compound & method & thermal conductivity [W/(m K)] \\
\hline
Cu (113 K) & experiment & 452 \\
LiAlSi2O6 (spodumene, natural, 298 K) & experiment & 5.65 \\
GaAs (298 K) & experiment & 41.8 \\
Na (at STP) & experiment & 134 \\